Fe (80 K) by measurement -> Poisson's ratio 0.285
Sn (polycrystal, commercially pure, 298 K) by measurement -> Poisson's ratio 0.33